Measured properties

Experiments find that GaAs (amorphous, film, flash-evaporated, as-deposited) has a refractive index of 3.75.

Experiments find that Pb3(UO2)6H2(PO4)4O4(H2O)12 (Cmcm, at 589 nm, dewindtite, least principal value) has a refractive index of 1.716.

Experiments find that ZnTe (at 800 nm) has a refractive index of 2.853.

Experiment gives LaF3 (film, at 550 nm) a refractive index of 1.59.

Experiments find that KCaAl3Si3O12(H2O)5 (at 589 nm, willhendersonite, natural, from Mayen, least principal value) has a refractive index of 1.505.

Experiment gives Ta2O5 (film, at 400 nm, ion-assisted, 300 eV O2+, maximum versus current density) a refractive index of 2.28.

Experiments find that CaB2O4(H2O)5 (at 589 nm, pentahydroborite, middle principal value) has a refractive index of 1.536.

Experiments find that Si (at 2554 nm, 296 K) has a refractive index of 3.4368.

Experiment gives LiNbO3 (at 632.8 nm, in the basal plane) a refractive index of 2.3.

Experiments find that PbS (at 1000 nm) has a refractive index of 4.

Experiments find that ZnO (at 3390 nm, hexagonal, in the basal plane) has a refractive index of 1.902.

Experiment gives KCe(SO4)2(H2O) (P21/c, at 488 nm, greatest principal value, 298 K) a refractive index of 1.61.